Measured properties

## As (approximate value)
Measured results
Debye temperature: 285 K

## Y3Ga5O12
Measured results
Debye temperature: 585 K

## MgO
Measured results
Debye temperature: 940 K

## Ag (from sound speed and density at standard temperature and pressure, elastic)
Measured results
Debye temperature: 215 K

## CaF2 (fluorite, calorimetric)
Measured results
Debye temperature: 479 K

## Ag (from T^3 range at low temperature, calorimetric)
Measured results
Debye temperature: 225 K

## Li (from Cv at this temperature, calorimetric, 200 K)
Measured results
Debye temperature: 433 K

## CsBr (elastic)
Measured results
Debye temperature: 136 K

## H2 (solid, bulk solid hydrogen)
Measured results
Debye temperature: 122 K

## CsI (Pm-3m, CsCl type, 298 K)
Measured results
Debye temperature: 127 K

## Sn (white)
Measured results
Debye temperature: 170 K

## Cr (Im-3m, bcc, calorimetric, 298 K)
Measured results
Debye temperature: 424 K

## Dy (P63/mmc, hcp, diffraction, 298 K)
Measured results
Debye temperature: 160 K

## YNi4Al (polycrystal, calorimetric)
Measured results
Debye temperature: 449.4 K

## Si (low-temperature limit, near 0 K, calorimetric)
Measured results
Debye temperature: 640 K

## W (from specific heat between 1/3 and 2/3 of theta, calorimetric)
Measured results
Debye temperature: 315 K